When AgGaGe5Se12 (Fdd2, at 1064.2 nm, n_a - n_c, biaxial) is measured, the birefringence is 0.15.

Researchers measured LiTaO3 (stoichiometric, negative uniaxial, approximate) and found that its birefringence is 0.003.

Researchers measured Be3Al2Si6O18 (beryl, morganite, pink Mn-bearing gem variety) and found that its birefringence is 0.008.

When TiO2 (P42/mnm, at 589 nm, rutile, synthetic, Verneuil-grown) is measured, the birefringence is 0.29.

When KAlSi2O6 (at 589 nm, leucite, tetragonal, uniaxial positive) is measured, the birefringence is 0.001.

When CaMgSi2O6 (diopside, natural gem mineral) is measured, the birefringence is 0.029.

When K2Cu(SO4)2(H2O)6 (at 589 nm, monoclinic Tutton's salt) is measured, the birefringence is 0.018.

When CaSiO3 (at 589 nm, wollastonite, gamma minus alpha) is measured, the birefringence is 0.014.

Researchers measured Na2Ca2Si2O7 and found that its birefringence is 0.003.

When Ga2S3 (β, monoclinic) is measured, the birefringence is 0.024.

When NaAlSi3O8 (at 589 nm, albite) is measured, the birefringence is 0.01.

Researchers measured KAlMg(Si4O10)(OH)2 (aluminoceladonite) and found that its birefringence is 0.04.

Researchers measured NaMg3Al6Si6O18(BO3)3(OH)4 (at 589 nm, dravite, brown natural gem tourmaline) and found that its birefringence is 0.018.

Researchers measured As2S3 (at 589 nm, orpiment) and found that its birefringence is 0.62.

When SnO2 (P42/mnm, at 589 nm, cassiterite (rutile)) is measured, the birefringence is 0.097.

Researchers measured SiO2 (low tridymite (γ-tridymite in source's naming)) and found that its birefringence is 0.004.

Researchers measured Be3Al2Si6O18 (P6/mcc, at 589 nm, beryl, natural golden beryl) and found that its birefringence is 0.005.

Researchers measured Be2SiO4 (at 589 nm, phenakite) and found that its birefringence is 0.016.

Researchers measured YCa4O(BO3)3 (at 1064 nm) and found that its birefringence is 0.041.

When CaCO3 (calcite) is measured, the birefringence is 0.17.

Researchers measured LiNbO3 (R3c, at 633 nm, approximate) and found that its birefringence is 0.08.

When FeCO3 (R-3c, at 589 nm, siderite) is measured, the birefringence is 0.24.

When YbFeO3 (Pnma, at 633 nm, orthorhombic perovskite) is measured, the birefringence is 0.042.

When NaCa4Si8O20F(H2O)8 (at 589 nm, natroapophyllite) is measured, the birefringence is 0.008.

Researchers measured MnCO3 (R-3c, at 589 nm, rhodochrosite) and found that its birefringence is 0.22.

Researchers measured LiIO3 (P63, at 1060 nm, α) and found that its birefringence is 0.14.

Researchers measured CdSiP2 (I-42d, at 1000 nm, chalcopyrite) and found that its birefringence is 0.05.

Researchers measured Pb2CO3Cl2 (at 589 nm, phosgenite) and found that its birefringence is 0.028.

When KAlSi3O8 (at 589 nm, orthoclase) is measured, the birefringence is 0.005.

When KNbO3 (at 532 nm, orthorhombic) is measured, the birefringence is 0.18.

When Be2SiO4 (at 589 nm, phenakite) is measured, the birefringence is 0.015.

When CaSO4 (at 589 nm, anhydrite) is measured, the birefringence is 0.044.